Researchers measured ZnO (film, n+ window layer) and found that its band gap is 3.2 eV. Researchers measured B6P (R-3m, boron carbide type, indirect, E perpendicular to c, optical absorption, 300 K) and found that its band gap is 3.3 eV. Researchers measured ZnO (film, anodic passive film on the metal) and found that its band gap is 3.2 eV. When Zn0.8Mg0.2S0.26Se0.74 (N-doped, lattice matched to GaAs) is measured, the band gap is 3.15 eV. When V2O5 is measured, the band gap is 2.3 eV. Researchers measured GaAs (direct, Gamma8 to Gamma6) and found that its band gap is 1.52 eV. Researchers measured CdS (near room temperature) and found that its band gap is 2.42 eV. When NaBr (Fm-3m, rock-salt, approximate) is measured, the band gap is 7.5 eV. Researchers measured Gd2GeSe5 and found that its band gap is 1.83 eV. Researchers measured GaAs (low temperature) and found that its band gap is 1.52 eV. When CdS (P63mc, wurtzite) is measured, the band gap is 2.5 eV. When Ca2Sb2O7 is measured, the band gap is 4.02 eV. Researchers measured SiC (hexagonal, indirect) and found that its band gap is 2.99 eV. Researchers measured Bi4Ti3O12 and found that its band gap is 3.2 eV. Researchers measured PbTe (cubic, 300 K) and found that its band gap is 0.29 eV. Researchers measured PbBi2Te4 (approximate) and found that its band gap is 0.2 eV.